compound	unit cell (measured)
PbBi4Te7 (trigonal)	a = 4.426 Å
Mn7(SiO4)3(OH)2 (leucophoenicite, monoclinic, unique axis a, alpha 103.73 deg)	a = 4.83 Å, b = 10.84 Å, c = 11.32 Å
CaP4O11 (orthorhombic Aba2 polymorph, 358 K)	a = 12.683 Å, b = 12.09 Å, c = 12.627 Å
Bi0.3Pb0.7Mn0.3Ti0.7O3 (cubic perovskite, 855 K)	a = 3.947 Å
Ni0.86Fe2.13O4 (Fd-3m, ceramic, spinel)	a = 8.346 Å
Zn3As2 (α, tetragonal)	a = 8.31 Å, c = 11.76 Å
Ar (Fm-3m, fcc, 4.2 K)	a = 5.311 Å
Ba8(VO)6(PO4)2(HPO4)11(H2O)3	a = 31.685 Å, b = 5.208 Å, c = 7.784 Å
CoFe (wairauite)	a = 2.856 Å
Cu2NiTiO4 (R-3m, CuFeO2 type)	a = 3.01 Å, c = 17.25 Å
LaBiTe3 (R-3m, Bi2Te2S type)	a = 4.39 Å, c = 30.2 Å
NbV2O5F (P42/mnm, rutile)	a = 4.655 Å, c = 3.032 Å
NaBF4 (ferruccite)	a = 6.26 Å, b = 6.78 Å, c = 6.83 Å
Bi4PbTe7 (P-3m1, kochkarite)	a = 4.416 Å
NaMnIO6 (P312, powder)	a = 4.972 Å, c = 5.136 Å
TiFeH (orthorhombic hydride)	a = 2.98 Å, b = 4.55 Å, c = 4.42 Å
ZrSiO4 (I41/amd, zircon, natural lunar, pink)	a = 6.626 Å
Al13Co4 (O-Al13Co4 (orthorhombic))	a = 8.158 Å, b = 12.347 Å, c = 14.452 Å
NH4I (Fm-3m, B1 (rock-salt), phase stable above 255 K)	a = 7.25 Å
Fe1.34Ti1.66O5 (pseudobrookite, 298 K)	a = 9.8 Å, b = 10.011 Å, c = 3.741 Å
Ar (Fm-3m, fcc, very low temperature)	a = 5.3 Å
Fe0.9962Cu0.0038 (Im-3m, α)	a = 2.868 Å
SiC (P63mc, 2H)	c = 5.04 Å
TbBr3 (R-3, FeCl3 type)	a = 7.159 Å, c = 19.163 Å